formula, source, activation energy of ionic conduction [eV]
"Ce0.8Y0.18Sr0.02O2 (ceramic, total conductivity, oxygen-deficient O2-delta, for O)", experimental, 0.89
"H4Sb4O8(Si4O12)(H2O)6.5 (powder, protonic, pressed powder pellet equilibrated at 60% relative humidity, for H, 223 to 298 K)", experimental, 0.61
"Ce0.8Sm0.2O2 (ceramic, total conductivity, oxygen-deficient O2-delta, solid-state reaction, sintered at 1550 C, for O)", experimental, 0.77
"CuBr (β, for Cu, 694 to 743 K)", experimental, 0.2551
"La0.8Sr0.2Ga0.9Mg0.1O2.85 (ceramic, for O)", experimental, 0.95
Bi0.85Pb0.15F2.85 (for F), experimental, 0.54
KAg4I5 (for Ag), experimental, 0.1
"Cu2S (superionic, for Cu, 628 K)", experimental, 0.19
Ce0.9Sm0.1O1.95 (for O), experimental, 0.615
Li3YCl6 (for Li), experimental, 0.4
"CdF2 (nominally undoped, extrinsic, association region, for F)", experimental, 0.715
"Ce0.86Ca0.14O1.86 (ceramic, low-temperature range, from sigma*T, vacancies associated with Ca, for O, 573 to 873 K)", experimental, 0.925
"LiF (from sigma*T fit, high-temperature region, 833 to 1023 K)", experimental, 1.99
"NaBr (intrinsic, high-temperature range, 873 to 1003 K)", experimental, 1.6675
"SrBi2Ta1.95W0.05O9 (ceramic, intrinsic region, for O, 573 to 973 K)", experimental, 1.92
"Li3N (approximate value, for Li, in the basal plane)", experimental, 0.3
"LiAlO2 (γ, for Li)", experimental, 0.93
"AgCl (near melting point, for Ag)", experimental, 0.8
"La0.8Sr0.2Ga0.8Mg0.2O3 (ceramic, high-temperature range, oxygen-deficient, O3-delta, for O)", experimental, 0.78
"PbF2 (cubic, stage II, anion Frenkel pair formation plus fluorine vacancy migration, for F, 340 K)", experimental, 0.73
"(ZrO2)0.91(Sc2O3)0.09 (for O, 1123 to 1273 K)", experimental, 0.72
"NaPO3 (amorphous, glass, dc conductivity, for Na)", experimental, 0.82
"Zr0.85Ca0.15O1.85 (cubic fluorite, extrinsic, intermediate temperatures, for O, 773 to 1673 K)", experimental, 1.17
KI (high-temperature region), experimental, 1.6912
"Li1.4Al0.4Ti1.6(PO4)3 (ceramic, NASICON-type, spark plasma sintered, for Li)", experimental, 0.25
CsH2PO4 (for H), experimental, 1
"Li3N (H-doped, for Li)", experimental, 0.2
"Ce0.92Ca0.08O1.92 (ceramic, high-temperature range, from sigma*T, free vacancies, for O, 873 to 1223 K)", experimental, 0.593
"NaNO3 (along c, 513 to 573 K)", experimental, 2.17
"KH2PO4 (proton vacancy motion, approximate value, for H)", experimental, 0.54
"LiCl (extrinsic, low-temperature range, 303 to 623 K)", experimental, 0.5903
"Li10SnP2S12 (tetragonal, grain interior, for Li)", experimental, 0.27